- PdS (P42/m, tetragonal): density (measured) 6.7 g/cm³
- Cd (specific gravity, water at 0 C = 1): density (measured) 8.6 g/cm³